What is the gap of In0.75Tl0.25? It has none, as it is a metal.

$E_g$(thallium gallium selenide) = 1.93 eV.

Iron orthotitanate (Fe2TiO4) has a gap of 2.12 eV.

It takes 2.2 eV to lift an electron across the gap of iron(III) titanate (Fe2TiO5).